{"formula": "Fe4N (absolute saturation, 0 K)", "source": "measured", "saturation moment per atom [μB]": 1.78}
{"formula": "EuO (Fm-3m, rock-salt)", "source": "measured", "saturation moment per atom [μB]": 3.4}
{"formula": "Co2FeSi (L2_1)", "source": "measured", "saturation moment per atom [μB]": 1.5}
{"formula": "Fe (Im-3m, film, bcc, 5.7 monolayers on Ag(001), Pd/Au capped, 4 K)", "source": "measured", "saturation moment per atom [μB]": 2.6}